Experimental results

[lab-measured] Cu0.7TiS2 (R-3m): unit cell = a = 3.439 Å, c = 18.9 Å
[lab-measured] La2O3 (hexagonal): unit cell = a = 3.93 Å, c = 6.12 Å
[lab-measured] ZrF4 (P42/m, α, tetragonal): unit cell = a = 7.896 Å, c = 7.724 Å
[lab-measured] Dy2Ge2O7 (P41212, powder, Er2Ge2O7 type): unit cell = a = 6.828 Å, c = 12.43 Å
[lab-measured] NH4ClO4 (HO5 type (cubic), 528 K): unit cell = a = 7.65 Å
[lab-measured] LiCoPO4 (powder, hydrothermal from CoSO4, carbon-containing powder, annealed 700 C): unit cell = b = 5.935 Å
[lab-measured] Na5Sb4O12F (cubic KSbO3 type, 493 K): unit cell = a = 9.353 Å
[lab-measured] Ba2MnS3 (K2AgI3 type, 298 K): unit cell = a = 8.814 Å, b = 4.302 Å, c = 17.048 Å
[lab-measured] YBa2Cu3O7 (nominal O7): unit cell = c = 11.708 Å
[lab-measured] AgBr (4.2 K): unit cell = a = 5.73 Å
[lab-measured] Ta0.958Mo0.042 (polycrystal, powder metallurgy wire, annealed at 2600 C): unit cell = a = 3.288 Å
[lab-measured] CuFe2S3 (cubanite): unit cell = a = 6.46 Å, b = 11.12 Å, c = 6.23 Å